Laboratory data

By experiment, one obtains for CrO2 (P42/mnm, rutile) a Curie temperature of 399 K.